Reported measurements

- PbBaYSrCu3O8 (I4/mmm): unit cell (experimental) a = 3.84 Å, c = 27.66 Å
- K6Sn2Te6 (monoclinic): unit cell (experimental) a = 9.59 Å, b = 13.65 Å, c = 9.61 Å